formula & method & refractive index \\
\hline
Cs2Ce(SO4)3(H2O)3 (P2221, orthorhombic, greatest principal value) & experiment & 1.66 \\